{"formula": "CdS (wurtzite, 300 K)", "source": "measured", "band gap [eV]": 2.5}
{"formula": "GaAs (direct, 0 K)", "source": "measured", "band gap [eV]": 1.5}
{"formula": "KF", "source": "measured", "band gap [eV]": 11.0}
{"formula": "AlAs", "source": "measured", "band gap [eV]": 2.2}
{"formula": "PdP2", "source": "measured", "band gap [eV]": 0.7}
{"formula": "CuIn3Se5 (ordered vacancy compound)", "source": "measured", "band gap [eV]": 1.2}
{"formula": "Si (approximate value, 300 K)", "source": "measured", "band gap [eV]": 1.1}
{"formula": "InP (E0 transition, extrapolated to 0 K by Varshni fit to data from 77 K up, photoreflectance, 0 K)", "source": "measured", "band gap [eV]": 1.4}
{"formula": "SrTiO3 (film, stoichiometric ALD film, photoconductivity)", "source": "measured", "band gap [eV]": 3.0}
{"formula": "BaTaO2N (cubic perovskite)", "source": "measured", "band gap [eV]": 1.8}
{"formula": "CdTe (direct, 298 K)", "source": "measured", "band gap [eV]": 1.5}
{"formula": "KTaO3 (Pm-3m, perovskite, cubic, second of two analyses, Faraday effect, 286 K)", "source": "measured", "band gap [eV]": 3.6}